Values from experiment

When Ni50Mn25Ga22Fe3 (Fm-3m, polycrystal, L2_1 austenite, as-spun fibre, nominal composition, 298 K) is measured, the unit cell is a = 5.826 Å.
When GeSe (orthorhombic) is measured, the unit cell is a = 4.388 Å, b = 10.825 Å, c = 3.833 Å.
Researchers measured USnNi (F-43m, MgAgAs type) and found that its unit cell is a = 6.385 Å.
When HoCdIn (P63/mmc, CaIn2 type) is measured, the unit cell is a = 4.805 Å, c = 7.301 Å.
When NpF4 (monoclinic) is measured, the unit cell is a = 12.67 Å, b = 10.62 Å, c = 8.31 Å.
Researchers measured V2C (L'3 (Fe2N type)) and found that its unit cell is a = 2.87 Å, c = 4.55 Å.
Researchers measured W (β, cubic) and found that its unit cell is a = 5.04 Å.
Researchers measured Tl2Ba2CaCu2O8 (I4/mmm, powder) and found that its unit cell is a = 3.856 Å, c = 29.42 Å.